Experimental results

[measured] CuInSe2 (I-42d, chalcopyrite): electron mobility = 900 cm²/(V s)
[measured] In2O3 (film, 2e+20 carriers per cm³, Sn-doped (ITO, sputtered from 97:3 In2O3:SnO2 target), about 110 nm thick on glass, Hall, 298 K): electron mobility = 35 cm²/(V s)
[measured] GaN (film, 3e+18 carriers per cm³, n-type, HVPE film on sapphire, Hall, 300 K): electron mobility = 276 cm²/(V s)
[measured] InSb (highest observed, high purity material, 77 K): electron mobility = 1000000 cm²/(V s)
[measured] SnO2 (film, 5e+20 carriers per cm³, F-doped, CVD film): electron mobility = 20 cm²/(V s)
[measured] SiO2 (amorphous, vitreous, approximate value): electron mobility = 20 cm²/(V s)
[measured] Si (film, maximum achieved, sputter epitaxy film, Hall): electron mobility = 1000 cm²/(V s)
[measured] CdS (film, mean value, evaporated film, Hall): electron mobility = 3 cm²/(V s)
[measured] Ge (n-type, majority carrier, 298 K): electron mobility = 3800 cm²/(V s)
[measured] GaAs (film, 1.6e+14 carriers per cm³, undoped n-type vapour-grown epitaxial layer; carrier density at 300 K, Hall, 77 K): electron mobility = 100000 cm²/(V s)
[measured] Bi2Te3 (in the basal plane): electron mobility = 800 cm²/(V s)
[measured] InSb (n-type, strongly compensated, ND-NA = 6.2e11 cm-3, 30 K): electron mobility = 92000 cm²/(V s)